Values from experiment

By experiment, one obtains for W1.17N (R-3m, film, δ_R^VI) a unit cell of a = 2.89 Å, c = 23.35 Å.

Measurements on HfN (film, activated reactive evaporation coating) yield a unit cell of a = 4.53 Å.

By experiment, one obtains for K3RhCl6(H2O) a unit cell of a = 12.4 Å, b = 15.65 Å, c = 12.05 Å.

By experiment, one obtains for DyVO3 (orthorhombic perovskite, Pbnm, 298 K) a unit cell of a = 5.3 Å, b = 5.61 Å, c = 7.59 Å.

Measurements on Al2O3 (R-3c, corundum, room temperature or extrapolated to static limit) yield a unit cell of a = 4.76 Å, c = 12.99 Å.

By experiment, one obtains for AgI a unit cell of a = 4.58 Å, c = 7.49 Å.

By experiment, one obtains for Al (Fm-3m, film, phase in multiphase electrospark coating on steel) a unit cell of a = 4.06 Å.

By experiment, one obtains for Sr(In0.5Re0.5)O3 ((NH4)3FeF6 type) a unit cell of a = 8.07 Å.